## WO3 (film, chemical diffusion coefficient, evaporated film, for H)
Measured results
diffusion coefficient: 2e-08 cm²/s

## Cu (lattice diffusion, measured during electromigration; temperature corrected using known D(T), for Ag, 1326 K)
Measured results
diffusion coefficient: 8.04e-09 cm²/s

## GaAs (gallium sulfide and arsenic sources X and Y (1:2 and 2:1), higher arsenic pressure, for S, 1133 K)
Measured results
diffusion coefficient: 1e-12 cm²/s

## La0.9MnO3 (ceramic, tracer, bulk lattice component, for O, 979 K)
Measured results
diffusion coefficient: 7.3e-16 cm²/s